Experimental results

[experimental] TlBr0.44I0.56 (mixed crystal at melting minimum; percent composition taken as mol%): microindentation hardness = 30 kgf/mm²
[experimental] AgGe2P3 (bcc lattice): microindentation hardness = 730 kgf/mm²
[experimental] HfB2 (50 g load, 293 K): microindentation hardness = 2900 kgf/mm²
[experimental] Sc (P63/mmc, (000-1) face, hcp, lowest value): microindentation hardness = 210 kgf/mm²